In the laboratory, MoSe2 (2H) shows a smallest direct gap of 1.6 eV. According to lab measurements, FeSi2 (film, β, strained epitaxial film on Si(111), Y-point direct transition, photoreflectance, 77 K) has a smallest direct gap of 0.91 eV. In the laboratory, Si (crystalline silicon) shows a smallest direct gap of 3.4 eV. According to lab measurements, TiO2 (P42/mnm, rutile) has a smallest direct gap of 3.2 eV. According to lab measurements, BAs (ellipsometry, 298 K) has a smallest direct gap of 4.12 eV. In the laboratory, C (Fd-3m, diamond, type IIb, optical, 295 K) shows a smallest direct gap of 7.02 eV. According to lab measurements, CdO (polycrystal, optical, degenerate n-type, annealed at 1000 C, Burstein shifted, photocurrent spectroscopy) has a smallest direct gap of 2.29 eV. According to lab measurements, WS2 (A exciton transition energy, exciton binding not added, 300 K) has a smallest direct gap of 1.98 eV. According to lab measurements, SnS (Pnma, orthorhombic) has a smallest direct gap of 1.3 eV. According to lab measurements, Si (Γ25' to Γ15) has a smallest direct gap of 3.4 eV. According to lab measurements, LiNbO3 (direct transition, 298 K) has a smallest direct gap of 4.3 eV. In the laboratory, CaSe (at X, 2 K) shows a smallest direct gap of 4.9 eV. In the laboratory, FeSi2 (film, β (orthorhombic), reference thin film) shows a smallest direct gap of 0.87 eV. In the laboratory, AlP (F-43m, zincblende, excitonic gap, photoluminescence, 300 K) shows a smallest direct gap of 3.62 eV. In the laboratory, FeSi2 (Cmce, β) shows a smallest direct gap of 0.85 eV. In the laboratory, Si (approximate direct optical transition threshold) shows a smallest direct gap of 3.3 eV. In the laboratory, AlSb (25 K) shows a smallest direct gap of 2.38 eV.